Experimental results

FeSO4 (α, relative to alpha-Fe, for Fe) by measurement -> isomer shift 1.42 mm/s
NpFe2 (relative to NpAl2, for Np, 4.2 K) by measurement -> isomer shift -23 mm/s